Values from experiment

composition, source, Young's modulus [GPa]
Si3N4, measured, 390
"Mo (bcc, 293 K)", measured, 320
"SiO2 (amorphous, fused silica)", measured, 72.45
"TiN (film, 1.3 um film on steel, 15 min pre-sputtering)", measured, 456
Au (fcc), measured, 79
"Hf0.67Y0.33O1.835 (Fm-3m, polycrystal, fluorite, 298 K)", measured, 245
KBr, measured, 27.4
Ti, measured, 117
"Si (derived from measured elastic constants, along [100])", measured, 130
"BN (ceramic, hot-pressed, parallel orientation, 973 K)", measured, 10.6
"MoSi2 (I4/mmm, tetragonal, about 95% dense, 5.991 g/cc)", measured, 383.9
Ni (298 K), measured, 209.6
"KGd(WO4)2 (Yb-doped, along c)", measured, 94.2
"Cu (polycrystal, quasistatic, commercial heat-exchanger material, 650 K)", measured, 94
"GaAs (along [111], 298 K)", measured, 142
Ag (maximum over crystal directions), measured, 115
"B4C (ceramic, approximate, bulk density 2.41 g/cm3)", measured, 447
"Co (P63/mmc, hcp, 293 K)", measured, 205.8
"C (monolayer, graphene, monolayer graphene, in the basal plane)", measured, 1020
Al (maximum over crystal directions), measured, 75
"Al2O3 (ceramic, specific gravity 3.8, not fully dense)", measured, 350
"Si3N4 (ceramic, hot-pressed, NC-132 grade)", measured, 310
"Cr (Im-3m, polycrystal, bcc)", measured, 279
"Cu (polycrystal, electrodeposited, fluoborate bath, fibrous structure)", measured, 83.36